Values from experiment

Fe2TiO4 (ulvospinel) | lab-measured | reflectance 17 %
Al (at 12000 nm, polished) | lab-measured | reflectance 96 %
Ir (polycrystal, at 8000 nm, fcc, polished) | lab-measured | reflectance 96.9 %
AgPbCu2Bi5S10 (C2/m, at 400 nm, cupropavonite, R2, maximum for polarized light) | lab-measured | reflectance 48.2 %
V7S8 (P3221, at 650 nm, eliopoulosite, Ro, natural, about 6% Ni, Fe, Co, Mo for V, in the basal plane) | lab-measured | reflectance 42.5 %
Al2O3 (visible light) | lab-measured | reflectance 7.6 %
NaF (at 35000 nm, polished surface) | lab-measured | reflectance 93 %
Ag (film, at 5000 nm, evaporated film) | lab-measured | reflectance 98.9 %
TlAsS2 (P21/c, at 400 nm, lorandite, R2, maximum of anisotropic pair) | lab-measured | reflectance 30.6 %
PbBi2Te2S2 (at 580 nm, aleksite) | lab-measured | reflectance 53.4 %
Pd (polycrystal, at 400 nm, fcc, polished, approximate, read from a curve) | lab-measured | reflectance 54 %
Cr (at 308 nm) | lab-measured | reflectance 65.1 %
Rh (film, at 220 nm, normal incidence, mirror coating) | lab-measured | reflectance 57.8 %
FeCr2S4 (Fd-3m, at 580 nm, daubréelite) | lab-measured | reflectance 32.9 %
Ag2S (P21/c, at 400 nm, acanthite) | lab-measured | reflectance 32.8 %
Au0.451Ag0.549 (at 470 nm, 600 fine) | lab-measured | reflectance 75.1 %
Ti (at 1000 nm, polished surface) | lab-measured | reflectance 55 %
Rh (at 579 nm) | lab-measured | reflectance 78 %
Cu3TlS2 (chalcothallite, in air, visible light, rounded) | lab-measured | reflectance 30.5 %
CoAs3 (at 546 nm, skutterudite) | lab-measured | reflectance 54.4 %
Co3S4 (at 546 nm, linnaeite) | lab-measured | reflectance 49.6 %
Ag (film, at 480 nm, opaque metal layer) | lab-measured | reflectance 95 %
AuSb2 (Pa-3, at 640 nm, aurostibite) | lab-measured | reflectance 63.5 %
Al (film, at 2000 nm, evaporated) | lab-measured | reflectance 95 %